- CaCO3 (aragonite, specific gravity): density (measured) 2.9 g/cm³
- Te (crystalline form, given as specific gravity): density (measured) 6.2 g/cm³
- P4S10 (triclinic, 290 K): density (measured) 2.1 g/cm³
- SiO2 (amorphous, vitreous silica, after second irradiation, additional 4.13e19 neutrons/cm2): density (measured) 2.3 g/cm³